Measured properties

formula	Seebeck coefficient (measured) [μV/K]
Ni (older Pb reference scale, 300 K)	-19.24
HgSe (4e+17 carriers per cm³, n-type)	-100
Sn0.97Na0.03Se (polycrystal, 2.2e+19 carriers per cm³, p-type, perpendicular to pressing direction, 773 K)	280.2
W (older Pb reference scale, 300 K)	1.07
BiCuSeO (P4/nmm, 1e+18 carriers per cm³, undoped, p-type, 298 K)	349
AgInO2 (film, 3.3e+20 carriers per cm³, delafossite, n-type, Sn doped, 298 K)	-51
Au (1300 K)	3.78
Hf (orientation average, 200 K)	3.7
SnSe0.98Te0.02 (4.8e+19 carriers per cm³, p-type, 2% Na-doped, approximate, 300 K)	165
ThB6	-0.6
Fe (older Pb reference scale, 273 K)	15
WSe2 (P63/mmc, 2.4e+17 carriers per cm³, 2H, p-type, along c)	990
Cu (Fm-3m, fcc)	1.7
Sm4Bi3 (298 K)	40
ZrB12	-0.9
NaCo2O4 (300 K)	100
Cu (1273 K)	7
Pb (500 K)	-1.5
PbTe0.999I0.001 (polycrystal, 1.4e+19 carriers per cm³, n-type, spark plasma sintered, 300 K)	-92
Ba7.93Ga17.13Si28.72 (1.1e+21 carriers per cm³, 298 K)	-50
Ho (300 K)	-1.6
Rb3C60 (298 K)	-18
In (300 K)	1.68
VN (298 K)	-4.6
Ag (293 K)	1.7
Yb (100 K)	5.1
V5O9 (metallic phase, above 135 K transition)	-20
Ni3Al (800 K)	-4.3
Bi2Te3 (film, 2.5e+21 carriers per cm³, n-type, sputtered columnar-structure film, 298 K)	-46
ZrB2	1.2
Er (500 K)	1.9
UAsS (P4/nmm, PbFCl type, along c, 298 K)	5